Reported measurements

Y (enthalpy of atomisation at 298.15 K, 298 K) was studied experimentally, and its cohesive energy equals 420 kJ/mol.
Sc (standard enthalpy of atomization at 298 K, 298 K) was studied experimentally, and its cohesive energy equals 378 kJ/mol.
As measured, Ga (enthalpy of atomisation at 25 C, 298 K) is found to have a cohesive energy of 272 kJ/mol.
Tb (enthalpy of atomization at 298.15 K, 298.15 K) was studied experimentally, and its cohesive energy equals 389 kJ/mol.
Mg (sublimation enthalpy) was studied experimentally, and its cohesive energy equals 146 kJ/mol.
Bi2O3 (enthalpy of atomisation at 298.15 K, 298 K) was studied experimentally, and its cohesive energy equals 1740 kJ/mol.
As measured, NaOH (enthalpy of atomisation at 298 K, 298 K) is found to have a cohesive energy of 1000 kJ/mol.
Ag (standard enthalpy of atomization at 298 K, 298 K) was studied experimentally, and its cohesive energy equals 285 kJ/mol.